compound, source, magnetic order
Tb2Co7B3 (P6/mmm), measured, ferrimagnetic
La0.75Sr0.25MnO3, measured, ferromagnetic
KRbAgF4 (layered perovskite), measured, ferromagnetic
HoNiO3 (orthorhombic), measured, antiferromagnetic